Reported measurements

- GdBa2Cu3O7 (polycrystal, rare-earth moment ordering, oxygen content 7-delta): Néel temperature (lab-measured) 2.25 K
- TbSb (Fm-3m, NaCl structure): Néel temperature (lab-measured) 15.1 K
- Tb0.803Pr0.197 (R-3m, Sm-type): Néel temperature (lab-measured) 130.5 K
- CuO (bulk, upper of two antiferromagnetic transitions): Néel temperature (lab-measured) 230 K
- CeRu2Si2 (I4/mmm, ThCr2Si2 type, tiny ordered moment, seen by muSR): Néel temperature (lab-measured) 1.5 K
- FeF3 (powder, rhombohedral): Néel temperature (lab-measured) 363 K
- MnO (rhombohedral): Néel temperature (lab-measured) 122 K
- U2N2As (hexagonal): Néel temperature (lab-measured) 415 K
- FeS (troilite): Néel temperature (lab-measured) 600 K
- AlCr2: Néel temperature (lab-measured) 598 K
- HoPO4 (I41/amd): Néel temperature (lab-measured) 1.391 K
- NiS: Néel temperature (lab-measured) 263 K
- Sr2.5Ca11.5Cu24O41 (approximate; magnetic structure unresolved): Néel temperature (lab-measured) 2.3 K
- KDy(MoO4)2: Néel temperature (lab-measured) 1 K
- NiCl2(H2O)6 (C2/m): Néel temperature (lab-measured) 5.34 K
- YbAs: Néel temperature (lab-measured) 0.6 K